Experimental results

formula	density (experimental) [g/cm³]
Ga2PbGeS6 (orthorhombic, calculated from X-ray cell)	4.2537